Laboratory data

| formula | unit cell, experimental |
|---|---|
| Tl0.75Pb0.25Sr2Y0.5Ca0.5Cu2O7 | a = 3.814 Å, c = 12.066 Å |
| Hg2P2Se6 (monoclinic) | a = 6.52 Å |
| BiZn0.5Ti0.5O3 (P4mm, tetragonal perovskite, synthesised at 6 GPa, metastable, 298 K) | a = 3.822 Å, c = 4.628 Å |
| PrBO3 (λ, aragonite type, 298 K) | a = 5.771 Å, b = 5.067 Å, c = 8.133 Å |